[measured] CdCsP3O9 (orthorhombic MgNH4P3O9 type, congruent): melting point = 996 K
[measured] Rb3Sb (Fm-3m, β): melting point = 1006 K
[measured] Sr: melting point = 1043 K
[measured] Zn: melting point = 692 K
[measured] Yb (cI): melting point = 1097 K
[measured] LiYF4 (tetragonal): melting point = 1092 K
[measured] Ag2S: melting point = 1098 K
[measured] ZnBr2 (hexagonal): melting point = 667.15 K
[measured] MgO: melting point = 3062 K
[measured] Y3Al5O12 (Ia-3d, garnet): melting point = 2223 K
[measured] Nd: melting point = 1294 K
[measured] HoB12 (incongruent): melting point = 2723 K
[measured] NdB66 (uncertainty 100 K): melting point = 2423 K
[measured] Mg2SiO4 (forsterite): melting point = 2178 K
[measured] As2S3: melting point = 572 K
[measured] Ne (fcc): melting point = 24.553 K
[measured] O3 (solid): melting point = 80.45 K
[measured] PbNa4(P3O9)2: melting point = 913 K
[measured] U0.8Pu0.2O2 (liquidus): melting point = 3063 K
[measured] RbHSO4: melting point = 481.15 K
[measured] Ba2Cs(PO3)5 (incongruent): melting point = 993 K
[measured] TlNO3 (cubic): melting point = 479.7 K
[measured] CsTiOAsO4: melting point = 1322 K
[measured] Be3N2: melting point = 2472 K
[measured] Pb0.93Sn0.07Se (Fm-3m, NaCl type, solidus): melting point = 1325 K
[measured] MoO3 (MoO3 type): melting point = 1074 K
[measured] MoB12: melting point = 2373 K
[measured] TeF4: melting point = 402.7 K
[measured] PbTe: melting point = 1200 K
[measured] V (Im-3m, bcc): melting point = 2190 K
[measured] Cu (99.9% tough pitch copper): melting point = 1356 K
[measured] Si6Cl14: melting point = 443 K